formula	volume thermal expansion coefficient (measured) [10⁻⁶/K]
Cd (solid at the melting point)	126
LiCl	132